Measured properties

composition & method & band gap [eV] \\
\hline
K3Sb (cubic, p-type photocathode) & experiment & 1.4 \\